Reported measurements

## Co2HfSn (Heusler)
Lab-measured results
saturation moment per atom: 0.39 μB

## PrCo4BH
Lab-measured results
saturation moment per atom: 0.52 μB

## Zn0.95Mn0.05O (film, PLD film on ZnO, grown at 200 C)
Lab-measured results
saturation moment per atom: 0.013 μB

## MnAs (given as 2S per Mn from saturation magnetization)
Lab-measured results
saturation moment per atom: 1.7 μB

## Y3Al0.8Fe4.2O12 (garnet, at 77 K, 77 K)
Lab-measured results
saturation moment per atom: 0.087 μB

## CoFe2O4 (Fd-3m, spinel, 0 K)
Lab-measured results
saturation moment per atom: 0.46 μB

## NpNi2 (Fd-3m, cubic Laves phase (MgCu2 type))
Lab-measured results
saturation moment per atom: 0.33 μB

## NiMnSb (F-43m, C1_b half-Heusler)
Lab-measured results
saturation moment per atom: 1.3 μB

## CuCr2S3Cl (spinel)
Lab-measured results
saturation moment per atom: 0.73 μB

## Fe0.198Ni0.802
Lab-measured results
saturation moment per atom: 1.1 μB

## Co2FeAl (bulk)
Lab-measured results
saturation moment per atom: 1.2 μB

## Gd6Mn23
Lab-measured results
saturation moment per atom: 1.7 μB

## Ni2FeGa (orthorhombic martensite, 5 K)
Lab-measured results
saturation moment per atom: 0.79 μB

## La(Fe0.65Al0.35)13 (Fm-3c, NaZn13 type)
Lab-measured results
saturation moment per atom: 0.81 μB

## Fe0.525Cr0.475
Lab-measured results
saturation moment per atom: 0.98 μB

## Gd3Fe4.5Mn0.5O11.5F0.5 (Ia-3d, garnet)
Lab-measured results
saturation moment per atom: 0.76 μB